{"formula": "Ni54Fe19Ga27", "source": "experimental", "Curie temperature [K]": 310}
{"formula": "Nd0.67Ba0.33Mn0.98Fe0.02O3 (polycrystal)", "source": "experimental", "Curie temperature [K]": 131}
{"formula": "Ni3Fe", "source": "experimental", "Curie temperature [K]": 890}
{"formula": "YCo12B6", "source": "experimental", "Curie temperature [K]": 171}